The accepted value for the band gap of Y2InSbO7 is 2.62 eV. Y2O3 is an insulator whose band gap is around 5.6 eV.